Experimental results

composition & method & mean surface energy [J/m²] \\
\hline
Sn (in Sn vapour) & experiment & 0.685 \\
Ag (solid-vapor surface) & experiment & 1.14 \\
Al2O3 (2123 K) & experiment & 0.905 \\
Au & experiment & 1.6 \\
Al2O3 (α, approximate value, presumed average over faces, 2123 K) & experiment & 0.9 \\
Cu (fcc) & experiment & 1.75 \\
W (2030 K) & experiment & 2.9 \\
Nb (2498 K) & experiment & 2.15 \\
Au (high temperature, near melting point) & experiment & 1.4 \\
Sn (473 K) & experiment & 0.67 \\
Cu (in helium, 1273 K) & experiment & 1.68 \\
Ag (solid-vapour surface energy) & experiment & 1.2 \\
MgO (total surface energy (enthalpy), 298 K) & experiment & 1.09 \\
SiO2 (powder, filler surface in air, sum of dispersion and polar components) & experiment & 0.2577 \\
Cr (at the melting point) & experiment & 2.3 \\
Al (polycrystal, fcc) & experiment & 1.169 \\
ZrO2 (monoclinic, surface enthalpy, derived from experimental data) & experiment & 1.9 \\
Al (453 K) & experiment & 1.14 \\
Mo (1700 K) & experiment & 2.2 \\
LiF (298 K) & experiment & 0.34 \\
Ni (in ultra high vacuum or helium) & experiment & 1.86 \\
Tl (in vacuum or argon, 545 K) & experiment & 0.562 \\
Cu & experiment & 1.7 \\
Cu (fcc, value for 0 K, 0 K) & experiment & 1.79 \\
Al2O3 (average over faces, 2123 K) & experiment & 0.905 \\
Ag (1173 K) & experiment & 1.14 \\
Ti (high temperature, printed temperature unit doubtful) & experiment & 1.7 \\
Ag (in air, surface not clean) & experiment & 0.45 \\
Ag (fcc, best value, extrapolated to 0 K, 0 K) & experiment & 1.34 \\
Se & experiment & 0.291 \\
Nb (solid-vapor, at the melting point) & experiment & 2.26 \\
Au (Fm-3m, fcc, approximate, near the melting temperature) & experiment & 1.4 \\